Measured properties

compound, source, refractive index
Ge (at 6000 nm), experimental, 4.0115